Researchers measured SiO2 (alpha cristobalite) and found that its Young's modulus is 61.3 GPa.
When Ti (polycrystal, typical value, isotropic, 298 K) is measured, the Young's modulus is 117 GPa.